composition	magnetic order (measured)
Fe7S8 (vacancy-ordered 3c or 4c superstructure)	ferrimagnetic
UBi2 (tetragonal)	antiferromagnetic
SrHo2O4 (Pnma, powder, CaFe2O4 type)	antiferromagnetic
Tm0.9La0.1Al2 (short-range antiferromagnetic correlations between 2 and 9 K)	ferromagnetic
LaFeO3	antiferromagnetic
CoFeNiAl1.25Cr (Im-3m, polycrystal, bcc, 5 K)	ferromagnetic
Mn0.6Fe2.4O4	ferrimagnetic
HoFeO3 (Pnma, orthorhombic perovskite, with weak ferromagnetism)	antiferromagnetic